| formula | ionisation energy [eV], measured |
|---|---|
| Si ((111) face, (7x7) reconstructed surface, mean value) | 5.3 |
| ZnSe (sum of band gap and electron affinity) | 6.7 |
| GaSb | 4.8 |
| InP ((110) face) | 5.69 |